Reported measurements

As measured, ZnSe (F-43m, sphalerite) is found to have a piezoelectric coefficient e14 of 0.045 C/m².